formula	density (measured) [g/cm³]
YbCl3	3.98
Se (metallic, 298 K)	4.79